Values from experiment

Experiment gives Al2O3 (R-3c, sapphire, for O, 1773 to 2053 K) an activation energy of diffusion of 152 kcal/mol.
Experiment gives Cu0.82Sn0.18 (polycrystal, γ, for Sn, 873 to 998 K) an activation energy of diffusion of 29.2 kcal/mol.
Experiment gives Ti (polycrystal, β, high-activation-energy term of two-exponential fit, for Co, 1183 to 1923 K) an activation energy of diffusion of 61.3 kcal/mol.
Experiments find that Cd (4 at% Hg, for Hg, 429 to 475 K) has an activation energy of diffusion of 19.6 kcal/mol.
Experiments find that Ni0.506Co0.494 (for Co, 1383 to 1592 K) has an activation energy of diffusion of 59.8 kcal/mol.
Experiment gives Ca3Si2O7 (for Ca) an activation energy of diffusion of 73 kcal/mol.
Experiments find that BeO (for Be, 1763 to 1993 K) has an activation energy of diffusion of 36 kcal/mol.
Experiment gives Cr0.378Ni0.622 (polycrystal, 35 wt% Cr, for Cr, 1223 to 1633 K) an activation energy of diffusion of 58.6 kcal/mol.